Laboratory data

In the laboratory, LiGaO2 (orthorhombic) shows a piezoelectric coefficient d31 of -2.5 pC/N.
In the laboratory, K0.47Na0.53NbO3 (poled along pseudocubic [001]) shows a piezoelectric coefficient d31 of -40 pC/N.
In the laboratory, Pb(Mg0.2183Nb0.4367Ti0.345)O3 (ceramic) shows a piezoelectric coefficient d31 of -255 pC/N.
In the laboratory, PbNb2O6 (at ultrasonic frequency, 298 K) shows a piezoelectric coefficient d31 of -9 pC/N.
According to lab measurements, Pb(Mg0.24Nb0.48Ti0.28)O3 (perovskite, [011]-poled, polydomain, mm2 macroscopic symmetry, 298 K) has a piezoelectric coefficient d31 of 447 pC/N.
According to lab measurements, SrB4O7 (converse effect, printed in pm/V, 295 K) has a piezoelectric coefficient d31 of 1.16 pC/N.
According to lab measurements, LiGaO2 (orthorhombic 2mm) has a piezoelectric coefficient d31 of -2.8 pC/N.
According to lab measurements, Pb0.70Ba0.30Nb2O6 (ceramic, poled ceramic) has a piezoelectric coefficient d31 of -40 pC/N.
According to lab measurements, Bi2WO6 (mono-domain, Z = a (polar), X = b, 298 K) has a piezoelectric coefficient d31 of -17 pC/N.
According to lab measurements, CdS (greenockite) has a piezoelectric coefficient d31 of -5.09 pC/N.
According to lab measurements, (K0.48Na0.52)0.96Li0.04Nb0.85Ta0.15O3 (ceramic, poled, sintered at 1120 C) has a piezoelectric coefficient d31 of -55.86 pC/N.
In the laboratory, ZnO shows a piezoelectric coefficient d31 of -4.7 pC/N.